MgO (ceramic, semi-sintered, 3-7% porosity, 1473 to 1673 K) | experimental | thermal conductivity 0.06 W/(cm K)
MgO (90 K) | experimental | thermal conductivity 3.4 W/(cm K)